Reported measurements

Measurements on AgCl (enthalpy of isolated cation vacancy, for Ag) yield a vacancy formation energy of 0.58 eV.
By experiment, one obtains for BaTiO3 (doubly ionised vacancy, oxygen released as 1/2 O2 gas, for O) a vacancy formation energy of 6 eV.
Measurements on Al yield a vacancy formation energy of 0.69 eV.
Measurements on Pd (Fm-3m, fcc) yield a vacancy formation energy of 1.85 eV.
Measurements on Au (973 to 1173 K) yield a vacancy formation energy of 1.02 eV.
Measurements on Mo (bcc, for Mo) yield a vacancy formation energy of 3.2 eV.
Measurements on Fe (Fm-3m, γ (fcc)) yield a vacancy formation energy of 1.54 eV.
Measurements on Cd (hcp, monovacancy) yield a vacancy formation energy of 0.42 eV.
Measurements on Pb (fcc) yield a vacancy formation energy of 0.58 eV.
Measurements on Co yield a vacancy formation energy of 1.34 eV.
Measurements on Al (fcc, weighted average of published experiments) yield a vacancy formation energy of 0.67 eV.
Measurements on Ag (fcc, for Ag) yield a vacancy formation energy of 1.16 eV.
By experiment, one obtains for Ag (monovacancy formation enthalpy) a vacancy formation energy of 1.1 eV.
By experiment, one obtains for Au (monovacancy formation enthalpy) a vacancy formation energy of 0.97 eV.
Measurements on Al (approximate value, for Al) yield a vacancy formation energy of 0.6 eV.
By experiment, one obtains for Ni a vacancy formation energy of 1.8 eV.
By experiment, one obtains for CuZn (β (bcc), ordered, effective formation enthalpy, nearly stoichiometric, ordered phase) a vacancy formation energy of 0.54 eV.
Measurements on Al (bulk) yield a vacancy formation energy of 0.69 eV.
By experiment, one obtains for Cd (P63/mmc, hcp) a vacancy formation energy of 0.46 eV.
By experiment, one obtains for Pt (Fm-3m, fcc) a vacancy formation energy of 1.3 eV.
Measurements on Mo (Im-3m, bcc) yield a vacancy formation energy of 3.1 eV.
By experiment, one obtains for Al a vacancy formation energy of 0.62 eV.
By experiment, one obtains for V2O5 (doubly ionised vacancy, oxygen released as 1/2 O2 gas, for O) a vacancy formation energy of 1.3 eV.
By experiment, one obtains for Pt (fcc) a vacancy formation energy of 1.32 eV.